Experimental results

As measured, Ge4Sb2Te7 (layered tetradymite-like, silver-saturated, extrapolated from 455-505 K, 298 K) is found to have a formation enthalpy of -134.9 kJ/mol.
As measured, K2S4O6 (298 K) is found to have a formation enthalpy of -1780.7 kJ/mol.
As measured, NaNH2 is found to have a formation enthalpy of -134 kJ/mol.
As measured, CePO4 (monazite, 298 K) is found to have a formation enthalpy of -1942.6 kJ/mol.
As measured, MnWO4 (monoclinic, 298 K) is found to have a formation enthalpy of -1305.8 kJ/mol.
SrF2 (298 K) was studied experimentally, and its formation enthalpy equals -1215 kJ/mol.
NiO (298.15 K) was studied experimentally, and its formation enthalpy equals -239.7 kJ/mol.
As measured, Ti0.9145Al0.0855 (from fcc Al and alpha-Ti) is found to have a formation enthalpy of -9.46 kJ/mol.
Li2O (298 K) was studied experimentally, and its formation enthalpy equals -595.8 kJ/mol.
HgO (yellow, 298 K) was studied experimentally, and its formation enthalpy equals -90.85 kJ/mol.
As measured, MgCO3 (R-3c, magnesite, 298.15 K) is found to have a formation enthalpy of -1095.8 kJ/mol.
As measured, CaSO4 (alpha soluble) is found to have a formation enthalpy of -1425.2 kJ/mol.
CuO (monoclinic, 298 K) was studied experimentally, and its formation enthalpy equals -155.2 kJ/mol.
As measured, MnSe2 (recalculated from 630-760 K with estimated heat capacity, 298.15 K) is found to have a formation enthalpy of -180.5 kJ/mol.
Sb2Te3 (298 K) was studied experimentally, and its formation enthalpy equals -56.5 kJ/mol.
Be3N2 (298 K) was studied experimentally, and its formation enthalpy equals -588.5 kJ/mol.
CaSO4 (298 K) was studied experimentally, and its formation enthalpy equals -1432.7 kJ/mol.
BaMoO4 (precipitated) was studied experimentally, and its formation enthalpy equals -1545.6 kJ/mol.
CoF3 (298 K) was studied experimentally, and its formation enthalpy equals -811.2 kJ/mol.
As measured, MgWO4 (monoclinic, 298 K) is found to have a formation enthalpy of -1533.9 kJ/mol.
Na2Mg3Al2Si8O22(OH)2 (C2/m, glaucophane, 298 K) was studied experimentally, and its formation enthalpy equals -11964 kJ/mol.
As measured, SrS (298 K) is found to have a formation enthalpy of -472.4 kJ/mol.
Mn5N2 (nonstoichiometric compound, 298 K) was studied experimentally, and its formation enthalpy equals -231 kJ/mol.
CrAsO4 (298.15 K) was studied experimentally, and its formation enthalpy equals -1062.1 kJ/mol.
CrK(SO4)2 (298 K) was studied experimentally, and its formation enthalpy equals -2351 kJ/mol.
As measured, SnO2 (tetragonal, 298 K) is found to have a formation enthalpy of -580 kJ/mol.
As measured, Ca2MgSi2O7 (akermanite, 298 K) is found to have a formation enthalpy of -3876.9 kJ/mol.
MnSe was studied experimentally, and its formation enthalpy equals -178 kJ/mol.
As measured, (AlI3)2(PbI2)3(H2O)10 is found to have a formation enthalpy of -4694 kJ/mol.
WC (298 K) was studied experimentally, and its formation enthalpy equals -38.07 kJ/mol.
As measured, TiSi is found to have a formation enthalpy of -159 kJ/mol.
As measured, PdAl is found to have a formation enthalpy of -185 kJ/mol.